The gap is 2.2 eV for zinc rhodium oxide, 0 eV for RhSi3Th, 0 eV for LuRh2, 0.6 eV for rhodium diselenide, 0 eV for RhZr and 0 eV for dirhodium phosphide.